formula	thermal conductivity (measured) [W/(m K)]
SiO2 (amorphous, fused silica, Corning 7940, 298 K)	1.38
Ag (99.9% pure, 173 K)	419
H2O (ice, 173 K)	3.95
Mg (473 K)	163
Mo2C (hexagonal)	31.8
Nb4AlC3 (lattice part, 300 K)	3
TiNbAlC (lattice part, 300 K)	8
CaCO3 (polycrystal, aragonite, average over crystal orientations, 298 K)	2.23
I (300 K)	0.45
Ca5(PO4)3(OH) (hydroxyapatite)	1.5
PbTe (ceramic, doped thermoelectric material, sintered, 450 K)	2.3
Na0.89Ca0.11Al1.11Si2.89O8 (oligoclase, bulk average, natural mineral, from water-saturated powder)	1.97